Values from experiment

Researchers measured (Pb2FeS3)0.58NbS2 (orthorhombic misfit layer, both sublattices) and found that its unit cell is b = 5.79 Å.

When ZnAl2O4 (Fd-3m, H1_1 (spinel type)) is measured, the unit cell is a = 8.1 Å.

When Ca2B2O5 (P2_1/a setting) is measured, the unit cell is a = 11.5 Å, b = 5.16 Å, c = 7.2 Å.

Researchers measured Y23O20F29 (fluorite-derived ordered superstructure, long-period superstructure repeat, ideal composition of assigned stacking) and found that its unit cell is c = 126.7 Å.

Researchers measured Sr9Ni7O21 (R-3c) and found that its unit cell is a = 9.52 Å, c = 36.01 Å.

When Pt2Ge3 (B31) is measured, the unit cell is b = 3.37 Å, c = 6.22 Å.

When MnTe (F-43m, α, zinc blende, 298 K) is measured, the unit cell is a = 6.34 Å.

Researchers measured PbF2 and found that its unit cell is a = 5.94 Å.